Values from experiment

[experimental] Pb: melting point = 330 °C
[experimental] AsI3 (hexagonal): melting point = 141 °C